Laboratory data

Au0.0125Cu0.9875 (polycrystal, for Au, 1133 K) | experimental | diffusion coefficient 1.7e-10 cm²/s
Ag0.88Au0.12 (partial (intrinsic) coefficient in chemical gradient, for Ag, 898 K) | experimental | diffusion coefficient 1.25e-11 cm²/s
InSb (for Ag, 663 K) | experimental | diffusion coefficient 4e-09 cm²/s
Co1.19Fe1.81O4 (spinel, self-diffusion, for Co, 1403 K) | experimental | diffusion coefficient 1.5e-10 cm²/s
GaN (Mg+N implanted, gyrotron anneal only, at Matano plane, for Mg, 1773 K) | experimental | diffusion coefficient 2e-12 cm²/s
Ge (for Ni, 1073 K) | experimental | diffusion coefficient 5e-05 cm²/s
Fe (α, for Fe, 993 K) | experimental | diffusion coefficient 1.48e-13 cm²/s
Si (amorphous, approximate value, free diffusion without trapping, for Cu, 673 K) | experimental | diffusion coefficient 2e-13 cm²/s
Al0.30Ga0.70As (Si as n-type dopant, for Si, 933 K) | experimental | diffusion coefficient 6e-15 cm²/s
La2Ni0.9Co0.1O4 (K2NiF4 type, tracer self-diffusion, oxygen-hyperstoichiometric (O4+delta), for O, 998 K) | experimental | diffusion coefficient 2.5e-08 cm²/s
Cu2O (in equilibrium with 0.1 Torr oxygen, for Cu, 1073 K) | experimental | diffusion coefficient 1.9e-09 cm²/s
Pt (13.9 at% Cu initial concentration, for Cu, 1674 K) | experimental | diffusion coefficient 1.7e-09 cm²/s
Ba2YCu3O6.409 (chemical diffusion, reduction step, averaged composition, for O, 873 K) | experimental | diffusion coefficient 2.19e-07 cm²/s
Si (for Al, 1373 K) | experimental | diffusion coefficient 2e-12 cm²/s
Al (for Cu, 873 K) | experimental | diffusion coefficient 5.3e-09 cm²/s
Fe0.9Ni0.1 (self-diffusion (tracer) coefficient in homogeneous alloy, for Ni, 1473 K) | experimental | diffusion coefficient 4.9e-11 cm²/s
Si (for P, 1520 K) | experimental | diffusion coefficient 5.2e-12 cm²/s
CoO (self-diffusion, Co-deficient, O2 pressure 70.928 hPa, for Co, 1273 K) | experimental | diffusion coefficient 1.2e-09 cm²/s
Nb (Im-3m, bcc, for H, 773 K) | experimental | diffusion coefficient 0.0001 cm²/s
Ti (polycrystal, α, for Ni, 1059 K) | experimental | diffusion coefficient 7.6e-09 cm²/s
La2NiO4 (K2NiF4 type, tracer self-diffusion, oxygen-hyperstoichiometric (O4+delta), for O, 973 K) | experimental | diffusion coefficient 3.4e-08 cm²/s
Li7Sn3 (chemical diffusion coefficient (not self-diffusion), maximum within phase's composition range, for Li, 688 K) | experimental | diffusion coefficient 4.1e-05 cm²/s
MgO (for Ni, 1673 K) | experimental | diffusion coefficient 9e-12 cm²/s
Cu0.8257Au0.1743 (intrinsic diffusivity in concentration gradient, for Cu, 1133 K) | experimental | diffusion coefficient 2.52e-09 cm²/s